Values from experiment

composition	density (experimental) [g/cm³]
Ca3Al2Si3O12 (grossular, X-ray density, synthetic end member)	3.6
CuInS2 (I-42d, chalcopyrite)	4.7
Pu (monoclinic, theoretical density, 298 K)	20
NaNO3 (R-3c, soda niter, calcite type, 298 K)	2.3
SiO2 (amorphous, 298 K)	2.2
BaSO4 (Pnma, barite, given as specific gravity)	4.5
Fe3S (298 K)	7
Sm2SiO4Te (orthorhombic, calculated from X-ray cell)	7
Mg3Si4O10(OH)2 (powder, talc, typical pigment, from specific gravity)	2.7
Ca(NO3)2(H2O)4 (P21/c, nitrocalcite)	1.9
Sn2P2S6 (monoclinic, second modification)	3.6
GaSb (F-43m, zincblende, 900 K)	5.6
Cu2ZnSiSe4 (Pmn21, wurtz-stannite, 300 K)	5.2
BN (P63/mmc, hexagonal, h-BN)	2.3
Rh7B3	11
SiO2 (P42/mnm, stishovite)	4.3